{"formula": "Ru2Ge3 (high-temperature modification, incongruent, peritectic)", "source": "measured", "melting point [K]": 1770}
{"formula": "CaSn", "source": "measured", "melting point [K]": 1260}